Values from experiment

Task: give the experimental result for TiN (face-centred cubic).
Answer: resistivity 21.7 μΩ cm

Q: What resistivity has been measured for Ag0.798Pd0.202 (80 wt% Ag, 100 K)?
A: 8.91 μΩ cm.

Task: give the experimental result for Mg.
Answer: resistivity 4.55 μΩ cm

Q: What resistivity has been measured for C16Br2 (conductivity, in the basal plane, 298 K)?
A: 4.55 μΩ cm.

Task: give the experimental result for Bi2Sr2CaCu2O8 (Tc 83 K, along a, 120 K).
Answer: resistivity 130 μΩ cm

Q: What resistivity has been measured for Cu0.977Al0.023 (polycrystal, 273 K)?
A: 4.46 μΩ cm.

Task: give the experimental result for Cu0.795Mn0.205 (373 K).
Answer: resistivity 59.15 μΩ cm

Task: give the experimental result for Dy (polycrystal, 298 K).
Answer: resistivity 100 μΩ cm